Measured properties

- Ca2MnRuO6 (Pnma): magnetic order (measured) ferrimagnetic
- NdMg (Pm-3m, cubic): magnetic order (measured) antiferromagnetic
- La0.7Ba0.2Na0.1MnO3: magnetic order (measured) ferromagnetic
- CoO (Fm-3m, NaCl type, fcc type 2): magnetic order (measured) antiferromagnetic
- Mn4Ta2O9: magnetic order (measured) antiferromagnetic
- ErMo6S8 (R-3, Chevrel phase, rhombohedral): magnetic order (measured) antiferromagnetic
- BaNi2(AsO4)2: magnetic order (measured) antiferromagnetic
- MnFe0.88Co0.07P0.51Si0.45B0.04: magnetic order (measured) ferromagnetic
- Fe3O4 (film, ALD film, post-annealed in H2/Ar): magnetic order (measured) ferrimagnetic
- Pr (Fm-3m, fcc): magnetic order (measured) ferromagnetic
- GdCo5: magnetic order (measured) ferrimagnetic
- Rb2CoF4 (I4/mmm, K2NiF4 type): magnetic order (measured) antiferromagnetic